Measurements on Si yield a heat of fusion of 50.66 kJ/mol.
By experiment, one obtains for BrF5 (solid) a heat of fusion of 5.67 kJ/mol.
By experiment, one obtains for I2 a heat of fusion of 15.1 kJ/mol.
Measurements on HgI2 (yellow) yield a heat of fusion of 18.97 kJ/mol.
Measurements on NaNO3 yield a heat of fusion of 15.3 kJ/mol.
Measurements on Ag2S yield a heat of fusion of 7.87 kJ/mol.
Measurements on AgNO3 yield a heat of fusion of 11.71 kJ/mol.
By experiment, one obtains for Co a heat of fusion of 16.3 kJ/mol.